Laboratory data

## GaP (at 344 nm, 300 K)
Measured results
refractive index: 5.192

## Al2O3 (at 410 nm)
Measured results
refractive index: 1.785

## (K2CO3)2(H2O)3 (at 589 nm, monoclinic, middle principal value)
Measured results
refractive index: 1.482

## Mg2B2O5(H2O) (at 589 nm, ascharite, least principal value)
Measured results
refractive index: 1.575

## Ca2(IO3)2CrO4 (P21/c, at 589 nm, dietzeite, middle principal value)
Measured results
refractive index: 1.842

## PbF2
Measured results
refractive index: 1.75

## Ca2Nb2O7 (P21, greatest principal value)
Measured results
refractive index: 2.17

## NH4HCO3 (at 589 nm, teschemacherite, single listed index)
Measured results
refractive index: 1.536

## Mg2CO3(OH)2(H2O)3 (at 589 nm, artinite, least principal value)
Measured results
refractive index: 1.488

## InN (600-800 nm range, uncertainty 10%)
Measured results
refractive index: 2.9

## Ba0.25Sr0.75Nb2O6 (at 633 nm, tetragonal, in the basal plane)
Measured results
refractive index: 2.312

## Sr3Ce(PO4)(CO3)3 (at 589 nm, daqingshanite-(Ce), trigonal, in the basal plane)
Measured results
refractive index: 1.708

## Bi1Tb2Fe4.5Ga0.5O12 (film, at 1550 nm, garnet)
Measured results
refractive index: 2.344

## Th(SO4)2(H2O)8 (at 589 nm, middle principal value)
Measured results
refractive index: 1.5168

## Ca(H2PO4)2 (at 589 nm, middle principal value)
Measured results
refractive index: 1.58

## CdHg(SCN)4 (at 1060 nm, in the basal plane, 300 K)
Measured results
refractive index: 1.924